Values from experiment

In the laboratory, Ga shows a cohesive energy of 2.8 eV per atom.